For LaNi₄Cu, the bandgap is zero. LaMg₃ has a bandgap of 0 eV. It is a metal.